compound	monoclinic angle β (measured) [°]
Li2Si2O5 (α, approximate, pseudo-orthorhombic)	90
V3O7	95.5